Laboratory data

K0.455Na0.455Li0.05Ag0.04Nb0.95Ta0.05O3 (ceramic, perovskite, at 1 kHz, 298 K) | experimental | static permittivity 1000